Laboratory data

- Ag5SbS4 (stephanite, green light, mean over orientations): reflectance (measured) 29 %
- PdAsSe (at 650 nm, kalungaite, in air, natural mineral): reflectance (measured) 48 %
- Ag (film, at 1100 nm, evaporated on quartz, 293 K): reflectance (measured) 97.5 %
- Rh (at 800 nm, polished, near-normal incidence): reflectance (measured) 81 %